Q: What saturation moment per atom has been measured for CuFe2O4 (spinel, quenched, 0 K)?
A: 0.33 μB.

Q: What saturation moment per atom has been measured for Co2MnGa (Fm-3m, cubic Heusler)?
A: 1 μB.

Q: What saturation moment per atom has been measured for Co2MnGe (Fm-3m, L2_1)?
A: 1.2 μB.

Q: What saturation moment per atom has been measured for LiHoF4 (scheelite, 4.2 K)?
A: 1.2 μB.

Q: What saturation moment per atom has been measured for Er (P63/mmc, hcp, in strong magnetic field)?
A: 8.8 μB.

Q: What saturation moment per atom has been measured for Co2FeSi (low temperature compared to Tc)?
A: 1.5 μB.

Task: give the experimental result for ErAl2.
Answer: saturation moment per atom 2.4 μB

Q: What saturation moment per atom has been measured for Fe3O4 (magnetite, at saturation, towards absolute zero)?
A: 0.58 μB.

Q: What saturation moment per atom has been measured for DyPd2Si (Pnma, Fe3C type)?
A: 1.8 μB.

Task: give the experimental result for U3Sb4 (I-43d, Th3P4 type).
Answer: saturation moment per atom 0.69 μB

Task: give the experimental result for MnIn0.3Cr1.7S4 (Fd-3m, spinel).
Answer: saturation moment per atom 0.12 μB

Q: What saturation moment per atom has been measured for Fe2O3 (maghemite (γ))?
A: 0.5 μB.

Q: What saturation moment per atom has been measured for Fe (from saturation magnetisation at 0 K, 0 K)?
A: 2.2 μB.

Task: give the experimental result for BaNi0.5Zn0.5Fe17O27 (W-type hexagonal ferrite, 0 K).
Answer: saturation moment per atom 0.64 μB

Task: give the experimental result for Ce2Fe14BH4.4 (300 K).
Answer: saturation moment per atom 1.4 μB

Task: give the experimental result for NdFe10V2 (I4/mmm, ThMn12 type, 293 K).
Answer: saturation moment per atom 1.3 μB

Task: give the experimental result for Mg0.5Mn2.5O4 (spinel).
Answer: saturation moment per atom 0.1 μB

Q: What saturation moment per atom has been measured for Tm2Co7B3 (at 4 T, 4 K)?
A: 0.51 μB.

Task: give the experimental result for Co2FeSi (Fm-3m, L2_1, 10.2 K).
Answer: saturation moment per atom 1.5 μB

Task: give the experimental result for VAu4 (approximate value, ordered alloy, 0 K).
Answer: saturation moment per atom 0.2 μB

Q: What saturation moment per atom has been measured for Ho2Fe14BH5.4 (at 2 T, 4.2 K)?
A: 0.63 μB.

Task: give the experimental result for Mn3.5Ga0.5N (Pm-3m, perovskite, 0 K).
Answer: saturation moment per atom 0.14 μB

Task: give the experimental result for Zn0.85V0.15O (printed per dopant cation).
Answer: saturation moment per atom 0.038 μB

Task: give the experimental result for PrCo12B6 (R-3m, at 2 T, 4 K).
Answer: saturation moment per atom 0.43 μB